Laboratory data

[experimental] ZnS (at Γ): electron mass = 0.28 m_e
[experimental] GaSb (Gamma6 band edge): electron mass = 0.0405 m_e